## Al72Pd19.5Mn8.5 (icosahedral quasicrystal)
Measured results
bulk modulus: 118 GPa

## CaMgSi2O6 (diopside, isothermal)
Measured results
bulk modulus: 114 GPa

## Ag0.948Al0.052 (294 K)
Measured results
bulk modulus: 103.8 GPa

## BaSe (Fm-3m, NaCl type, mean cation polyhedral modulus, equals crystal's by symmetry)
Measured results
bulk modulus: 36 GPa

## Xe (solid, 4 K)
Measured results
bulk modulus: 3.63 GPa

## NH4ClO4 (solid)
Measured results
bulk modulus: 16.1 GPa

## Ti (hexagonal)
Measured results
bulk modulus: 105 GPa

## AgCl
Measured results
bulk modulus: 44 GPa

## GeO2 (P42/mnm, rutile, isothermal, K' assumed 7)
Measured results
bulk modulus: 258 GPa

## Si3N4 (β)
Measured results
bulk modulus: 234 GPa

## Nd (measurement temperature between 1 and 300 K)
Measured results
bulk modulus: 32.7 GPa

## TiB2 (ceramic, average over several tests)
Measured results
bulk modulus: 246 GPa

## Cu (fcc)
Measured results
bulk modulus: 142.03 GPa

## CrMgSi2O6 (P21/c, clinopyroxene P21/c)
Measured results
bulk modulus: 112 GPa

## Mg2SiO4 (Pnma, forsterite (olivine), isothermal, K' fixed at 4, to 5.0 GPa, 300 K)
Measured results
bulk modulus: 132 GPa

## Co (P63/mmc, hcp)
Measured results
bulk modulus: 186 GPa

## PbO (massicot, isothermal)
Measured results
bulk modulus: 22.7 GPa

## Ta (bcc)
Measured results
bulk modulus: 192 GPa

## Mg3Al2Si3O12 (adiabatic, 298 K)
Measured results
bulk modulus: 177 GPa

## YOs4P12 (Im-3, filled skutterudite)
Measured results
bulk modulus: 189 GPa

## NaCl (adiabatic, 450 K)
Measured results
bulk modulus: 23.7 GPa

## AgCl0.566Br0.434 (isothermal)
Measured results
bulk modulus: 38.3 GPa

## MgSiO3 (polycrystal, bridgmanite (perovskite), adiabatic, 298 K)
Measured results
bulk modulus: 253 GPa

## SrTiO3 (perovskite, isotropic aggregate)
Measured results
bulk modulus: 174 GPa